Band gap
- YbInCu4: 0 eV
- YbCuAl: 0 eV
- Pb3Yb: 0 eV
- YbAl2: 0 eV